Values from experiment

Task: give the experimental result for ZnS.
Answer: band gap 3.43 eV

Q: What band gap has been measured for Kr (solid, from Wannier series limit, n=2 and 3 lines, optical exciton series)?
A: 11.7 eV.